Experiments find that Ag2CrO4 (298 K) has a density of 5.625 g/cm³. Experiment gives Cr (bcc, 293 K) a density of 7.15 g/cm³. Experiment gives NaH2PO4(H2O)2 (orthorhombic, 298 K) a density of 1.91 g/cm³. Experiments find that Hg6Si2O7 (edgarbaileyite, directly measured) has a density of 9.4 g/cm³. Experiments find that TiO2 (amorphous, film, anodic oxide on Ti) has a density of 3.9 g/cm³. Experiment gives Fe0.884S (pyrrhotite, natural crystal, initial density of shock sample) a density of 4.604 g/cm³. Experiment gives Y a density of 4.51 g/cm³. Experiments find that CaO (298 K) has a density of 3.38 g/cm³. Experiment gives PbCl2 (orthorhombic) a density of 5.85 g/cm³. Experiments find that LiFePO4 (Pnma, olivine, theoretical (fully dense) value) has a density of 3.6 g/cm³. Experiments find that PbZr0.45Ti0.55O3 (ceramic) has a density of 7.6 g/cm³. Experiment gives Ni(NO3)2(H2O)6 a density of 2.085 g/cm³. Experiments find that Fe2GeSe4 (orthorhombic) has a density of 5.42 g/cm³. Experiments find that Am2S3 has a density of 8.5 g/cm³. Experiments find that NaHSO4 (298 K) has a density of 2.47 g/cm³. Experiments find that HoN (cubic, theoretical density) has a density of 10.26 g/cm³. Experiment gives (NH4)0.5Co1.25(H2O)2(BP2O8)(H2O)0.5 (hexagonal, calculated from X-ray cell) a density of 2.634 g/cm³. Experiments find that PbSO4 (Pnma, anglesite, from specific gravity) has a density of 6.4 g/cm³. Experiments find that Tb (hcp) has a density of 8.272 g/cm³. Experiment gives K2S2O5 (monoclinic) a density of 2.34 g/cm³. Experiment gives Zn0.72Fe0.28S (F-43m, sphalerite) a density of 3.94 g/cm³. Experiments find that NaAlSi2O6 (jadeite) has a density of 3.347 g/cm³. Experiments find that Ca4B4(BO4)(SiO4)3(OH)3(H2O) (polycrystal, bakerite, natural microcrystalline mineral) has a density of 2.88 g/cm³. Experiment gives YbSF (P63/mmc, hexagonal β) a density of 6.58 g/cm³.